- InSb (purest available material, drift, 300 K): hole mobility (measured) 850 cm²/(V s)
- Si (maximum (intrinsic or purest) value, 300 K): hole mobility (measured) 461 cm²/(V s)